Experiments find that NdAu2In (Pm-3m, CsCl type) has a unit cell of a = 3.516 Å.

Experiments find that (SiO2)3H2O (silhydrite) has a unit cell of a = 14.519 Å, b = 18.8 Å, c = 15.938 Å.